| Material | Band gap (eV) |
|---|---|
| HfS2 | 1.96 |
| MgEr2S4 | 2.38 |